Reported measurements

Researchers measured CuCl2(H2O)2 (eriochalcite) and found that its density is 2.5 g/cm³.

When SrCO3 (Pnma, strontianite, specific gravity) is measured, the density is 3.8 g/cm³.

When CaTi2O4(OH)2 (kassite) is measured, the density is 3.28 g/cm³.

When N2O5 (hexagonal, 291 K) is measured, the density is 2 g/cm³.

Researchers measured BaSiO3 (orthorhombic, 298 K) and found that its density is 4.399 g/cm³.

Researchers measured Al66Ti25Mn9 (Pm-3m, L1_2) and found that its density is 3.7 g/cm³.

Researchers measured Ca(NO3)2(H2O)4 (monoclinic) and found that its density is 1.9 g/cm³.

When Mg2B2O5 (P21/c, suanite, calculated from X-ray cell) is measured, the density is 2.91 g/cm³.

When MgNH4Cl3(H2O)6 (298 K) is measured, the density is 1.456 g/cm³.

When K5W4O8(H2BO4)(HPO4)2(PO4)2(H2O)0.5 (monoclinic, calculated from X-ray cell) is measured, the density is 4.108 g/cm³.

When NbC (cubic, 298 K) is measured, the density is 7.82 g/cm³.

When Ca2(SO4)(CO3)(H2O)4 (Pbcn, rapidcreekite, calculated from X-ray cell) is measured, the density is 2.239 g/cm³.

Researchers measured K4Fe(CN)6(H2O)3 and found that its density is 1.85 g/cm³.

Researchers measured NaCaAlF6(H2O) (pachnolite) and found that its density is 2.976 g/cm³.

When Pr (initial density of shock samples) is measured, the density is 6.81 g/cm³.

When P4N4Cl8 (cyclic tetramer) is measured, the density is 2.18 g/cm³.

Researchers measured BaCO3 (Pnma, witherite, aragonite type, specific gravity) and found that its density is 4.3 g/cm³.

Researchers measured NaBH4 (cubic crystals, 298 K) and found that its density is 1.07 g/cm³.

Researchers measured Ce(SO4)2(H2O)4 (Pnma, orthorhombic Pnma, second modification, X-ray density, yellow form) and found that its density is 2.952 g/cm³.

Researchers measured KAlSiO4 (P63, kalsilite) and found that its density is 2.621 g/cm³.

Researchers measured CsHSO4 and found that its density is 3.35 g/cm³.

When Ag2HgI4 (tetragonal) is measured, the density is 6.1 g/cm³.

When Cu0.804Zn0.196 (20 wt% Zn) is measured, the density is 8.67 g/cm³.

Researchers measured ReCl4O and found that its density is 3.76 g/cm³.